formula	band gap (lab-measured) [eV]
Si (indirect, approximate absorption onset, 300 K)	1.1
TlBr (indirect)	2.7
CdSe (direct)	1.8
Hg0.8Cd0.2Te (optical absorption, 298 K)	0.2